Laboratory data

## Ba2LuCu3O7
Measured results
superconducting temperature: 90 K